By experiment, one obtains for Cu0.96Al0.04 (for Al, 1073 K) a diffusion prefactor D0 of 0.0454 cm²/s.
By experiment, one obtains for NaCl (for Na, 773 to 1023 K) a diffusion prefactor D0 of 33.16 cm²/s.